| compound | piezoelectric coefficient d25 [pC/N], experimental |
|---|---|
| HIO3 (α) | -18 |